composition, source, piezoelectric coefficient d36 [pC/N]
"NH4H2PO4 (Z cut 0 deg, face shear)", measured, 48
KH2PO4, measured, -21